[measured] WSi2 (C11b): resistivity = 33 μΩ cm
[measured] Al (ideal resistivity, 250 K): resistivity = 2.3 μΩ cm
[measured] Zr75Rh25 (amorphous): resistivity = 220 μΩ cm
[measured] Ga (orthorhombic, at 20-25 C, 298 K): resistivity = 14 μΩ cm
[measured] Sb (291 K): resistivity = 45 μΩ cm
[measured] Nb (polycrystal, 99.9% pure wire, vacuum annealed at 1000 C, 313 K): resistivity = 16 μΩ cm
[measured] La0.7Sr0.3MnO3 (ceramic, perovskite, 300 K): resistivity = 5000 μΩ cm
[measured] Ni (600 K): resistivity = 26 μΩ cm
[measured] C48Cs (stage 4 graphite intercalation compound, in the basal plane): resistivity = 7.1 μΩ cm
[measured] Pd (residual resistivity subtracted, 295 K): resistivity = 10 μΩ cm
[measured] Ni74Fe10Co16 (298 K): resistivity = 23 μΩ cm
[measured] Pd0.5Co0.5 (approximate maximum of alloy series, 1073 K): resistivity = 100 μΩ cm
[measured] Cu0.081Pd0.919 (5 wt% Cu, 293 K): resistivity = 21 μΩ cm